composition, source, smallest direct gap [eV]
HgIn2Te4, lab-measured, 0.94
"C (Fd-3m, diamond)", lab-measured, 7.35
"Ga0.34Al0.66As (film, electroreflectance, 300 K)", lab-measured, 2.36
"TiO2 (I41/amd, film, anatase, sol-gel film, attributed to direct transition, surface photovoltage)", lab-measured, 3.6
GaP (E0 transition), lab-measured, 2.76
"CaSe (at X, 2 K)", lab-measured, 4.9
"Ca0.70Bi0.20MoO4 (ceramic, diffuse reflectance Tauc plot)", lab-measured, 3.0
CrSiTe3, lab-measured, 1.2
TlCl, lab-measured, 3.42
"Ga2O3 (C2/m, β, ARPES)", lab-measured, 4.9
AlAs (300 K), lab-measured, 2.9
"FeSi2 (Cmce, film, β, epitaxial on Si(111), reactive deposition epitaxy, Y point, photoreflectance, 77 K)", lab-measured, 0.92
"Mo0.2W0.8Se2 (A exciton transition energy, exciton binding not added, piezoreflectance, 300 K)", lab-measured, 1.58
Si (Γ25'v to Γ15c), lab-measured, 3.4
"AlSb (at zone centre, 298 K)", lab-measured, 2.3
"GaP (spectroscopic ellipsometry, 298 K)", lab-measured, 2.77